formula & method & magnetic order \\
\hline
La0.45Sr0.55MnO3 (A-type) & experiment & antiferromagnetic \\
Ag5Fe3F14 & experiment & ferrimagnetic \\
FeH0.7 (ε (hcp)) & experiment & ferromagnetic \\
LaTiO3 (Pnma, G-type, slightly canted) & experiment & antiferromagnetic \\
CsCrF4 & experiment & antiferromagnetic \\
Gd0.64Y0.36 (zero field, no spiral phase) & experiment & ferromagnetic \\
Yb2O2S (P-3m1) & experiment & antiferromagnetic \\
CeAg2Ge2 & experiment & antiferromagnetic \\